## CaSO4 (from sum of reaction enthalpies)
Measured results
formation enthalpy: -1433.6 kJ/mol

## Fe2O3 (R-3c, hematite, 298 K)
Measured results
formation enthalpy: -825.5 kJ/mol

## P4S7 (298 K)
Measured results
formation enthalpy: -257.4 kJ/mol

## CrN (Fm-3m, 298 K)
Measured results
formation enthalpy: -117.2 kJ/mol

## HfB2 (hexagonal, 298 K)
Measured results
formation enthalpy: -334.7 kJ/mol

## NaBO3(H2O)4 (triclinic)
Measured results
formation enthalpy: -2112 kJ/mol

## CaH2 (298 K)
Measured results
formation enthalpy: -188.7 kJ/mol

## Fe3C (298 K)
Measured results
formation enthalpy: 21 kJ/mol

## Fe2O3 (heated to 1000 C)
Measured results
formation enthalpy: -820 kJ/mol

## ThO2
Measured results
formation enthalpy: -1240 kJ/mol

## CoF2 (TiO2 type)
Measured results
formation enthalpy: -692 kJ/mol

## Hg2Br2 (298 K)
Measured results
formation enthalpy: -209 kJ/mol

## NH2OH(HCl) (solid, 298 K)
Measured results
formation enthalpy: -318 kJ/mol

## LiBH4
Measured results
formation enthalpy: -190.5 kJ/mol

## WO2 (298 K)
Measured results
formation enthalpy: -560.7 kJ/mol

## LaF3 (hexagonal)
Measured results
formation enthalpy: -1732 kJ/mol

## OsCl3 (298 K)
Measured results
formation enthalpy: -190.4 kJ/mol

## Fe3C (298 K)
Measured results
formation enthalpy: 25.02 kJ/mol

## GdN (Fm-3m, rock salt)
Measured results
formation enthalpy: -331 kJ/mol

## GaAs (ZnS type, 298 K)
Measured results
formation enthalpy: -94.13 kJ/mol

## Ga2O3 (298 K)
Measured results
formation enthalpy: -1100 kJ/mol

## BaAl2O4 (298 K)
Measured results
formation enthalpy: -2327.6 kJ/mol

## Sc2(SeO3)3(H2O)10 (amorphous, 298 K)
Measured results
formation enthalpy: -5646.5 kJ/mol

## Ag2CO3 (298 K)
Measured results
formation enthalpy: -505.6 kJ/mol

## NaIO3 (298 K)
Measured results
formation enthalpy: -481.79 kJ/mol

## K2PtCl6 (298 K)
Measured results
formation enthalpy: -1239 kJ/mol

## FeS2 (298 K)
Measured results
formation enthalpy: -162.2 kJ/mol

## Ti2O3 (R-3c, corundum)
Measured results
formation enthalpy: -1537 kJ/mol

## C (Fd-3m, diamond, 298.15 K)
Measured results
formation enthalpy: 1.8 kJ/mol

## Ag0.5Cd0.5 (304 K)
Measured results
formation enthalpy: -7.74 kJ/mol

## Cu3SbS3 (298 K)
Measured results
formation enthalpy: -189.3 kJ/mol

## H2MoO4(H2O) (298 K)
Measured results
formation enthalpy: -1387 kJ/mol